CoSe₂
Gap: 0 eV

Co₂B
Gap: 0 eV